Values from experiment

Experiments find that PbTe (Fm-3m, rock salt, direct, at zone edge along <111>, 290 K) has a band gap of 0.32 eV.